Ca (fcc, 298 K) by measurement -> unit cell a = 5.57 Å
NaInBP2O7(OH)3 (monoclinic) by measurement -> unit cell a = 10.37 Å, b = 8.52 Å, c = 9.41 Å
HoOF (R-3m, rhombohedral, hexagonal axes) by measurement -> unit cell a = 3.8 Å, c = 18.95 Å
ThSi (FeB type) by measurement -> unit cell a = 5.89 Å, b = 7.88 Å, c = 4.15 Å
Nd(OH)2Cl (1s monoclinic) by measurement -> unit cell c = 6.82 Å
CrB (orthorhombic) by measurement -> unit cell c = 2.94 Å
AgI (F-43m, γ, zinc blende, 298 K) by measurement -> unit cell a = 6.5 Å
SnAs (Fm-3m, rock salt) by measurement -> unit cell a = 5.72 Å
Ba2(V5O8)(PO4)4 (I1m1 setting) by measurement -> unit cell a = 7.64 Å, b = 22.78 Å, c = 11.62 Å
Cu2.6Mo6Se8 (rhombohedral Chevrel phase) by measurement -> unit cell a = 10 Å, c = 10.75 Å
Bi2O3 (α) by measurement -> unit cell c = 7.5 Å
Nd2AlO3N (tetragonal) by measurement -> unit cell a = 3.7 Å, c = 12.51 Å